formula, source, unit cell
"PrWO3N (I41/a, powder, scheelite)", lab-measured, "a = 5.299 Å, c = 11.631 Å"
"LaCoO3 (ceramic, rhombohedral perovskite (hexagonal axes))", lab-measured, "a = 5.445 Å, c = 13.092 Å"
"GeSe0.7Te0.3 (hexagonal, 296 K)", lab-measured, "a = 3.824 Å, c = 15.62 Å"
PbFe4O7, lab-measured, "a = 11.88 Å, c = 47.24 Å"
"PuH3 (P-3c1, trigonal)", lab-measured, "a = 6.55 Å, c = 6.76 Å"
"Mn2As (P4/nmm, C38 type)", lab-measured, "a = 3.77 Å, c = 6.28 Å"
"Li (α, hP2, phase stable below 72 K)", lab-measured, a = 3.111 Å
Cu2FeGeS4 (tetragonal), lab-measured, a = 5.33 Å
"CrIn18S28 (spinel, CrS-In2S3 solid solution)", lab-measured, a = 10.74 Å
Ag2Se (cubic), lab-measured, a = 5 Å
Ca8Mn10(SiO4)3(Si3O10)3(OH)10(H2O)4 (orientite), lab-measured, "a = 9.044 Å, b = 6.091 Å, c = 19.031 Å"
Fe2ZnO4 (cubic), lab-measured, a = 8.44 Å